Measured properties

[measured] Tm2O3 (for Tm-O): bond length = 2.25 Å